[experimental] TbPO4 (zircon, canted, two collinear sublattices 40 deg off c axis): magnetic order = antiferromagnetic
[experimental] CeCo(In0.9Cd0.1)5 (homogeneous): magnetic order = antiferromagnetic
[experimental] TiFe0.3Co0.7: magnetic order = ferromagnetic
[experimental] YbCrO3 (canted): magnetic order = antiferromagnetic